Values from experiment

According to lab measurements, As40S57Se3 (amorphous, at 656 nm) has a refractive index of 2.5.